Experimental results

compound	refractive index (experimental)
InP (2e+18 carriers per cm³, at 1550 nm, n-type substrate)	3.1